Values from experiment

[experimental] Ru (film, film on glass, measured in air): work function = 4.85 eV